compound & method & highest zone-centre phonon [cm⁻¹] \\
\hline
GaN (P63mc, wurtzite, E1(LO) mode) & experiment & 743 \\
LiIO3 (P63, E1 LO mode) & experiment & 848 \\
YbB6 (Pm-3m, A1g mode) & experiment & 1258 \\
ZnO (P63mc, wurtzite, E1 LO, 300 K) & experiment & 583 \\
MoO3 (b_u Mo-O stretch, 298 K) & experiment & 1004 \\
Fe2.4Ti0.6O4 (titanomagnetite, A1g Raman mode, Lorentzian fit) & experiment & 647.5 \\
OsO2 (P42/mnm, rutile, B2g, highest of Raman-active modes only) & experiment & 727 \\
Ti2O3 (Eg mode, 298 K) & experiment & 564 \\
InN (P63mc, wurtzite, E1 LO) & experiment & 596 \\